Values from experiment

- KH2PO4 (KH2PO4 type): ferroelectric Curie temperature (measured) 122 K
- HoMnO3 (P63cm, hexagonal): ferroelectric Curie temperature (measured) 1380 K
- RbPb2Nb5O15 (tetragonal): ferroelectric Curie temperature (measured) 303 K
- Pb(Sc0.5Ta0.5)O3 (rhombohedral perovskite, relaxor): ferroelectric Curie temperature (measured) 299 K
- Zn0.9Li0.1O (ceramic, wurtzite, broad anomaly, approximate): ferroelectric Curie temperature (measured) 330 K
- Gd2(MoO4)3: ferroelectric Curie temperature (measured) 430 K
- Ba0.6Pb0.4TiO3 (approximate): ferroelectric Curie temperature (measured) 573 K
- (NH4)2SO4: ferroelectric Curie temperature (measured) 230 K
- SbSI: ferroelectric Curie temperature (measured) 293 K
- Bi4Ti3O12 (Fmm2): ferroelectric Curie temperature (measured) 949 K
- Ni3B7O13I (boracite, simultaneous onset of weak ferromagnetism): ferroelectric Curie temperature (measured) 64 K
- CsH2AsO4: ferroelectric Curie temperature (measured) 146 K
- KTa0.6Nb0.4O3 (ceramic): ferroelectric Curie temperature (measured) 365 K
- BaTi0.9Zr0.1O3 (ceramic, perovskite): ferroelectric Curie temperature (measured) 363 K
- BaTiO3: ferroelectric Curie temperature (measured) 405 K
- BaTiO3 (perovskite, approximate value): ferroelectric Curie temperature (measured) 400 K